Experimental results

When Ni (99.87% pure, 1273 K) is measured, the resistivity is 50 μΩ cm.

When Cu0.8536Zn0.1464 (300 K) is measured, the resistivity is 4.6 μΩ cm.